{"formula": "I2 (298 K)", "source": "measured", "standard entropy [J/(mol K)]": 116.81}
{"formula": "NaHF2 (298 K)", "source": "measured", "standard entropy [J/(mol K)]": 90.92}
{"formula": "Ag2CO3", "source": "measured", "standard entropy [J/(mol K)]": 167.44}
{"formula": "UAsTe (298.15 K)", "source": "measured", "standard entropy [J/(mol K)]": 139.9}